KEuSiS4's band gap is 1.72 eV.

The band gap of tungsten disulfide is 1.35 eV.

Iron monosulfide (FeS) (Eg = 0.1 eV) is a narrow-gap material.

NdSF has a 2.6 eV band gap.